Experimental results

S2Br2 | lab-measured | melting point -39.5 °C
LiBH4 | lab-measured | melting point 278 °C
Li3ZrF7 | lab-measured | melting point 662 °C
TaC | lab-measured | melting point 3983 °C